Laboratory data

[experimental] Mo0.812W0.188 (411 K): Vickers hardness = 140 kgf/mm²
[experimental] TlAsS2 (lorandite, 30 g load): Vickers hardness = 39 kgf/mm²